Values from experiment

## SiO2 (quartz, approximate value)
Experimental results
density: 2.6 g/cm³

## MnO(OH) (manganite)
Experimental results
density: 4.3 g/cm³

## WP2 (C2/m, α)
Experimental results
density: 9.3 g/cm³

## Yb2Zr2O7 (Fm-3m, fluorite, theoretical full density)
Experimental results
density: 7.7 g/cm³

## Ca(UO2)2(PO4)2(H2O)10 (autunite, specific gravity)
Experimental results
density: 3.1 g/cm³

## Te (hexagonal, specific gravity, depends on preparation method)
Experimental results
density: 6.2 g/cm³

## Cu (polycrystal, tube)
Experimental results
density: 8.9 g/cm³

## Zn (approximate value)
Experimental results
density: 7.1 g/cm³

## Sn2SbS2I3 (orthorhombic)
Experimental results
density: 5.4 g/cm³

## GdB6 (cubic, 298 K)
Experimental results
density: 5.3 g/cm³

## (NH4)2Mg(SO4)2(H2O)6 (P21/c, boussingaultite, calculated from X-ray cell)
Experimental results
density: 1.7 g/cm³

## CaAl2Si2O8 (anorthite, 298 K)
Experimental results
density: 2.8 g/cm³